Experimental results

CuFe4(OH)2(SO4)6(H2O)20 (at 589 nm, greatest principal value) was studied experimentally, and its refractive index equals 1.6.
As measured, NaAl(SO4)2(H2O)12 (at 589 nm) is found to have a refractive index of 1.4.
Al2O3 (at 579 nm, sapphire, 293 K) was studied experimentally, and its refractive index equals 1.8.
As measured, NH4Cl (at 589 nm, α, CsCl type) is found to have a refractive index of 1.6.
KBr (at 2000 nm) was studied experimentally, and its refractive index equals 1.5.
As measured, CaF2 (Fm-3m, at 6633.06 nm, fluorite, synthetic crystal, 297 K) is found to have a refractive index of 1.4.
As measured, CaMgSi2O6 (at 589 nm, diopside, natural gem material, typical value, least principal value) is found to have a refractive index of 1.7.
As measured, NaBF4 (Cmcm, at 589 nm, orthorhombic, least principal value) is found to have a refractive index of 1.3.
As measured, K2ZrF6 (at 589 nm, greatest principal value) is found to have a refractive index of 1.5.
As measured, CoSO4(H2O)7 is found to have a refractive index of 1.5.
As measured, Zn2Mn(SiO4)(OH)2 (at 589 nm, hodgkinsonite, monoclinic) is found to have a refractive index of 1.7.
InP (zincblende, at photon energy near the band gap, 300 K) was studied experimentally, and its refractive index equals 3.5.
PbO (film, at 550 nm, crystalline film) was studied experimentally, and its refractive index equals 2.6.
As measured, RbNb(BO3)2 (at 589 nm, middle principal value) is found to have a refractive index of 1.8.
BaAl3(PO4)(PO3OH)(OH)6 (Cm, at 589 nm, gorceixite, natural mineral, optically uniaxial, in the basal plane) was studied experimentally, and its refractive index equals 1.6.
As measured, NaErF4 (P-6, hexagonal, in the basal plane) is found to have a refractive index of 1.5.
CoSO4(H2O)7 (at 589 nm, bieberite, greatest principal value) was studied experimentally, and its refractive index equals 1.5.
As measured, AlPO4 (at 1600 nm, in the basal plane, 298 K) is found to have a refractive index of 1.5.
As measured, Mg7(SiO4)3F2 (Pnma, at 589 nm, humite, synthetic F end member, greatest principal value) is found to have a refractive index of 1.6.
C (Fd-3m, at 660 nm, diamond) was studied experimentally, and its refractive index equals 2.4.
(NH4)2Mn(SO4)2(H2O)6 (at 670.8 nm, middle principal value, 298 K) was studied experimentally, and its refractive index equals 1.5.
LiNbO3 (long-wavelength limit, along c) was studied experimentally, and its refractive index equals 2.1.
As measured, BaNa4Ti2B2Si10O30 (C2/m, at 589 nm, leucosphenite, least principal value) is found to have a refractive index of 1.6.
KAlOCO3(H2O) (at 589 nm, least principal value) was studied experimentally, and its refractive index equals 1.5.
As measured, TlBr0.42I0.58 (at 2000 nm, KRS-5) is found to have a refractive index of 2.4.
Cr (film, at 560 nm, approximate) was studied experimentally, and its refractive index equals 3.2.
NaBePO4 (at 589 nm, beryllonite, least principal value) was studied experimentally, and its refractive index equals 1.6.
As measured, MgBaF4 (at 157.63 nm, least principal value, 295 K) is found to have a refractive index of 1.6.
As measured, Sn (at 546.1 nm, bulk solid) is found to have a refractive index of 1.
GaN (infrared) was studied experimentally, and its refractive index equals 2.3.
Na2H2P2O6(H2O)6 (at 671 nm, greatest principal value) was studied experimentally, and its refractive index equals 1.5.
As measured, (NH4)2TiO(SO4)2 (at 589 nm, α, least principal value) is found to have a refractive index of 1.6.